Experimental results

Experiment gives Nb0.89Ti0.11 (polycrystal, for Nb, 1973 to 2473 K) a diffusion prefactor D0 of 1 cm²/s. Experiment gives CaF2 (for F, 623 to 1213 K) a diffusion prefactor D0 of 50 cm²/s. Experiment gives Si (furnace annealing, from heavily doped polysilicon layer, for P, along [111], 1173 to 1423 K) a diffusion prefactor D0 of 0.054 cm²/s. Experiments find that Ti (for Co, 1173 to 1873 K) has a diffusion prefactor D0 of 0.012 cm²/s.